Experimental results

Q: What unit cell has been measured for Cu3Sn (ε)?
A: a = 4.33 Å, b = 5.52 Å.

Task: give the experimental result for NbC0.78 (δ (fcc carbide)).
Answer: unit cell a = 4.45 Å